## U0.80Pu0.20O2 (same for Pu fraction 0.10-0.30, 2000 K)
Measured results
linear thermal expansion coefficient: 16.3 10⁻⁶/K

## BaZr0.7Ce0.2Y0.1O3 (oxygen-deficient, dry Ar, cooling 5 K/min, 1023 to 1233 K)
Measured results
linear thermal expansion coefficient: 9.3 10⁻⁶/K

## C (P63/mmc, graphite, along c, 291 K)
Measured results
linear thermal expansion coefficient: 26 10⁻⁶/K

## B4C (1273 to 2673 K)
Measured results
linear thermal expansion coefficient: 6.02 10⁻⁶/K